Measured properties

When AlAs (300 K) is measured, the hole mobility is 105 cm²/(V s).
When FeSi2 (Cmce, β, p-type, doped) is measured, the hole mobility is 2 cm²/(V s).
Researchers measured Ga2Te3 (F-43m, α, cubic) and found that its hole mobility is 26 cm²/(V s).
Researchers measured C (diamond, homoepitaxial CVD film, boron-doped, acceptor density 6e17 cm-3, 340 K) and found that its hole mobility is 1200 cm²/(V s).
When GaP (F-43m, 1e+17 carriers per cm³, zincblende, approximate, doping about 1e17 cm-3, 300 K) is measured, the hole mobility is 120 cm²/(V s).
When Ge (highest mobility, 300 K) is measured, the hole mobility is 1900 cm²/(V s).
When Bi0.8Sb1.2Te3 (3.7e+19 carriers per cm³, conductivity mobility, in the basal plane, 298 K) is measured, the hole mobility is 399 cm²/(V s).
When Bi1.04Cu1.05Se0.99I0.01O (4e+18 carriers per cm³, p-type at this temperature, mixed conduction, Hall, 873 K) is measured, the hole mobility is 31 cm²/(V s).
When SiC (P63mc, film, 4H, low-doped p-type epilayer, 298 K) is measured, the hole mobility is 120 cm²/(V s).
When PbSe is measured, the hole mobility is 700 cm²/(V s).
When SnTe (Fm-3m, NaCl type) is measured, the hole mobility is 400 cm²/(V s).
Researchers measured Si (heavily B-diffused layer (900 C), laser melted, sheet carrier density 1.4e16 cm-2) and found that its hole mobility is 31 cm²/(V s).
When AlSb (F-43m, zincblende, acceptor density about 1e17 cm-3, 300 K) is measured, the hole mobility is 375 cm²/(V s).
When GaAs0.98Sb0.02 (film, vapour-grown epitaxial single crystal, 1.3e16 holes/cm3 at 300 K, 77 K) is measured, the hole mobility is 700 cm²/(V s).
When GaSb (1e+17 carriers per cm³, typical value, Hall, 77 K) is measured, the hole mobility is 2500 cm²/(V s).